FeTe0.9 (298 K) | measured | formation enthalpy -5.5 kcal/mol
U3Si (298 K) | measured | formation enthalpy -24.9 kcal/mol
CaO2 | measured | formation enthalpy -157.5 kcal/mol
H3PO3 | measured | formation enthalpy -228 kcal/mol
K2Mn(SO4)2(H2O)2 (298 K) | measured | formation enthalpy -743.7 kcal/mol
MgCrO4 | measured | formation enthalpy -318.3 kcal/mol
Na5P3O10 (I, 298 K) | measured | formation enthalpy -1056.5 kcal/mol
RhBr3 (298 K) | measured | formation enthalpy -50.4 kcal/mol
CsClO4 (orthorhombic, 298 K) | measured | formation enthalpy -103.86 kcal/mol
BeO (298 K) | measured | formation enthalpy -147 kcal/mol
Ba(H2AsO4)2(H2O)2 (298 K) | measured | formation enthalpy -694.7 kcal/mol
AlI3 (298 K) | measured | formation enthalpy -74 kcal/mol